Experimental results

[measured] La3Ga5SiO14 (P321, langasite): elastic constant C13 = 96 GPa
[measured] KNbO3 (orthorhombic, constant electric field, 298 K): elastic constant C13 = 182 GPa
[measured] Zn (hcp): elastic constant C13 = 50 GPa
[measured] SbSI (paraelectric (phase I), constant electric displacement, 295 K): elastic constant C13 = 9.3 GPa
[measured] Pb(Mg0.3333Nb0.6667)0.67Ti0.33O3 (constant electric field, poled): elastic constant C13 = 102 GPa
[measured] LiTaO3 (constant electric field, 298 K): elastic constant C13 = 81 GPa
[measured] Be: elastic constant C13 = 11 GPa
[measured] Mg0.8Fe0.2SiO3 (orthorhombic pyroxene, 298 K): elastic constant C13 = 55 GPa
[measured] CaCO3 (R-3c, calcite): elastic constant C13 = 51 GPa
[measured] BaSO4 (barite, 298 K): elastic constant C13 = 34 GPa
[measured] Sr4KLiNb10O30 (tetragonal, 293 K): elastic constant C13 = 75 GPa
[measured] Sb (R-3m, α-As type): elastic constant C13 = 28 GPa
[measured] Ti: elastic constant C13 = 69 GPa
[measured] Zn: elastic constant C13 = 50 GPa
[measured] SiC (α (hexagonal), 298 K): elastic constant C13 = 56 GPa
[measured] SnO2 (P42/mnm, cassiterite (rutile structure), 298 K): elastic constant C13 = 156 GPa
[measured] KAlSi3O8 (monoclinic, unique axis along z): elastic constant C13 = 44 GPa
[measured] NH4H2PO4 (tetragonal): elastic constant C13 = 19 GPa
[measured] LiTaO3: elastic constant C13 = 74 GPa
[measured] Zn (P63/mmc, hcp, 500 K): elastic constant C13 = 51 GPa
[measured] Mg2Ca (P63/mmc): elastic constant C13 = 15 GPa
[measured] SiO2 (coesite, 298 K): elastic constant C13 = 103 GPa
[measured] Se (hexagonal, 300 K): elastic constant C13 = 26 GPa
[measured] NiZr2 (tetragonal, 293 K): elastic constant C13 = 86 GPa
[measured] ZrB2 (P6/mmm, hexagonal): elastic constant C13 = 121 GPa
[measured] TiO2 (tetragonal): elastic constant C13 = 136 GPa